## Fe80Si10B10 (amorphous, metallic glass)
Lab-measured results
Vickers hardness: 8.13 GPa

## B4C
Lab-measured results
Vickers hardness: 38 GPa